Experimental results

| formula | heat of fusion [kJ/mol], lab-measured |
|---|---|
| FeCl2 | 43.1 |
| KCl | 27 |